## HgS (congruent)
Experimental results
melting point: 820 °C

## CaSiO3 (α-CS)
Experimental results
melting point: 1544 °C